Researchers measured Ni3S2 (R32, powder, low-temperature modification (heazlewoodite), shortest Ni-Ni, between neighbouring chains, for Ni-Ni) and found that its bond length is 2.5 Å.
When NbOI2 (shorter of two Nb-O distances, for Nb-O) is measured, the bond length is 1.8 Å.